Researchers measured GeO2 and found that its Abbe number is 41.2.
When Al(PO3)3 (amorphous, glass, e-line Abbe number) is measured, the Abbe number is 70.